Values from experiment

Q: What refractive index has been measured for MgCO3 (at 589 nm, magnesite, greatest principal value)?
A: 1.717.

Q: What refractive index has been measured for KAlSi3O8 (at 589 nm, feldspar, end member of Rb-K series, greatest principal value)?
A: 1.523.

Q: What refractive index has been measured for Gd3Al2Ga3O12 (Ce-doped)?
A: 1.93.

Task: give the experimental result for Na3Al16(SO4)2(PO4)10(OH)17(H2O)20 (at 589 nm, peisleyite, single value).
Answer: refractive index 1.51

Task: give the experimental result for NaAl(SO4)2(H2O)6 (at 589 nm, tamarugite, middle principal value).
Answer: refractive index 1.491

Q: What refractive index has been measured for CaMgSiO4 (at 589 nm, monticellite, middle principal value)?
A: 1.646.

Q: What refractive index has been measured for Be4Si2O7(OH)2 (at 589 nm, bertrandite)?
A: 1.602.

Task: give the experimental result for CsTiOAsO4 (at 633 nm, greatest principal value).
Answer: refractive index 1.9596

Task: give the experimental result for NaAlSi2O6(H2O) (at 589 nm, analcime).
Answer: refractive index 1.48

Q: What refractive index has been measured for CaV6O16(H2O)9 (at 589 nm, metahewettite, least principal value)?
A: 1.7.

Task: give the experimental result for Si (at 10000 nm).
Answer: refractive index 3.4

Task: give the experimental result for MgCl2 (at 589 nm, chloromagnesite).
Answer: refractive index 1.675

Task: give the experimental result for LiIO3 (at 404.7 nm, along c, 298 K).
Answer: refractive index 1.7826

Task: give the experimental result for CdTe (at 10600 nm).
Answer: refractive index 2.67

Task: give the experimental result for Al2O3 (R-3c, at 4000 nm, sapphire, in the basal plane, 298 K).
Answer: refractive index 1.675

Q: What refractive index has been measured for BaSi2O5 (Pnma, at 589 nm, sanbornite (β), greatest principal value)?
A: 1.624.

Task: give the experimental result for Ge (film, in the infrared).
Answer: refractive index 4

Task: give the experimental result for KGd(SO4)2(H2O) (P21/c, at 488 nm, least principal value, 298 K).
Answer: refractive index 1.554

Q: What refractive index has been measured for TeO2 (at 633 nm, tetragonal 422, along c)?
A: 2.412.

Q: What refractive index has been measured for BaBe(PO4)F (I41/amd, at 589 nm, babefphite, along c)?
A: 1.632.

Q: What refractive index has been measured for LiAlSi2O6 (at 589 nm, spodumene, least principal value)?
A: 1.661.

Q: What refractive index has been measured for MgO (at 1014 nm, cubic)?
A: 1.7226.

Q: What refractive index has been measured for BaBe2(PO4)2 (P6/mmm, at 589 nm, minjiangite, in the basal plane)?
A: 1.587.

Task: give the experimental result for Ca9Si6O21(H2O) (at 589 nm, least principal value).
Answer: refractive index 1.649

Q: What refractive index has been measured for Zn2AsO4(OH) (at 589 nm, least principal value)?
A: 1.708.

Q: What refractive index has been measured for HgI2 (at 589 nm, red, in the basal plane, 298 K)?
A: 2.748.

Q: What refractive index has been measured for GaAs?
A: 3.348.

Q: What refractive index has been measured for NaAlCO3(OH)2 (at 589 nm, least principal value)?
A: 1.462.

Task: give the experimental result for Ca2FeSi2O7 (P-421m, at 589 nm, iron åkermanite, in the basal plane).
Answer: refractive index 1.69

Task: give the experimental result for TiO2 (I41/amd, anatase, pigment, average over directions, visible light).
Answer: refractive index 2.55

Q: What refractive index has been measured for CaBa(CO3)2 (at 589 nm, alstonite, natural, about 10% Sr on Ba site, least principal value)?
A: 1.525.

Task: give the experimental result for V2O5 (film, at 400 nm, sol-gel, sol synthesized at 25 °C, annealed 320 °C, slightly non-stoichiometric).
Answer: refractive index 2.34